Values from experiment

composition	bulk modulus (lab-measured) [GPa]
Fe2SiO4 (adiabatic, 300 K)	138
ZnWO4 (P2/c, wolframite)	145
Ag (fcc)	98.8
Mn2SiO4 (isothermal, isotropic average, 500 K)	123.1
Sr (Fm-3m, fcc)	11.6
K (from single-crystal elastic constants)	3.61
ZnS (cubic, from single-crystal elastic constants at constant E, 298 K)	78.4
CuGaS2 (I-42d, chalcopyrite)	96